Values from experiment

## Fe (Im-3m, ferrite (bcc), 518 K)
Measured results
Young's modulus: 196 GPa

## W (Im-3m, bcc)
Measured results
Young's modulus: 394 GPa

## Sb (hexagonal)
Measured results
Young's modulus: 56 GPa

## Al (99.4+% purity, 293 K)
Measured results
Young's modulus: 69 GPa

## Ti (in compression)
Measured results
Young's modulus: 103 GPa

## Nd
Measured results
Young's modulus: 37.85 GPa

## Al2O3 (R-3c, ceramic, α, 99.8% pure, 2 um grains)
Measured results
Young's modulus: 392 GPa

## Pt0.909Rh0.091 (298 K)
Measured results
Young's modulus: 194.2 GPa